formula	linear thermal expansion coefficient (experimental) [10⁻⁶/K]
B (amorphous, CVD fibre on tungsten core)	4.5
Cu3Si	14.6
BeO (ceramic, 99% BeO, 298 to 673 K)	7.5
Ti3SiC2 (312 MAX phase, along c)	9.3
Sb (rhombohedral, 273 to 373 K)	10.8
BeO (ceramic, beryllia ceramic, 293 to 1073 K)	8.4
CaLa2S4 (I-43d, 300 K)	14.6
Mg2Al4Si5O18 (ceramic, cordierite, 97% dense, 323 K)	0.3
Ta (bcc, 298 to 2773 K)	8
Al2O3 (in the basal plane, 273 to 900 K)	7.35
LaCrO3 (perovskite, mean, room temperature to 900 C, 298 to 1173 K)	8.5
C (graphite, along c)	28.2